{"formula": "Zn (P63/mmc, hcp, 298 K)", "source": "measured", "heat capacity [J/(mol K)]": 25.44}